Values from experiment

[experimental] K2MoOF5(H2O) (halogen cis to O, for Mo-F): bond length = 1.87 Å
[experimental] Mg2SiO4 (Pnma, olivine, average Si-O distance, for Si-O): bond length = 1.63 Å